Values from experiment

Ta2O5 (α, tetragonal) | measured | unit cell a = 3.8 Å, c = 35.67 Å
HgTe (F-43m, sphalerite, 298 K) | measured | unit cell a = 6.429 Å
Ge3N4 (P31c, α) | measured | unit cell a = 8.196 Å, c = 5.93 Å
KNaSO4 (aphthitalite) | measured | unit cell a = 5.607 Å, c = 7.177 Å
Rh2O3 (high-temperature, high-pressure orthorhombic, Pbna setting) | measured | unit cell a = 5.159 Å, b = 5.381 Å, c = 7.241 Å
Mn5Ge3 (P63/mcm, D8_8) | measured | unit cell a = 7.197 Å, c = 5.038 Å
SrF2 (298 K) | measured | unit cell a = 5.795 Å
Hg5O4Cl2 (pinchite) | measured | unit cell a = 11.54 Å, b = 6.08 Å, c = 11.64 Å
Mg0.8Fe0.2SiO3 (orthopyroxene (bronzite), from linear fit to 25-1000 C data, 273 K) | measured | unit cell a = 18.225 Å, b = 8.863 Å, c = 5.205 Å
PaO2 (fcc) | measured | unit cell a = 5.505 Å
MoTe2 (β, monoclinic) | measured | unit cell b = 3.47 Å, c = 13.83 Å
LaSi3N5 (orthorhombic) | measured | unit cell a = 7.84 Å, b = 11.24 Å, c = 4.81 Å
Fe3B (I-4, high-temperature, Ni3P type) | measured | unit cell a = 8.655 Å, c = 4.297 Å
Zr2Si (I4/mcm, C16) | measured | unit cell a = 6.609 Å, c = 5.298 Å
TaSe2 (R3m, 6R) | measured | unit cell c = 37.77 Å
SmFBr (P4/nmm, PbFCl type) | measured | unit cell a = 4.235 Å, c = 7.316 Å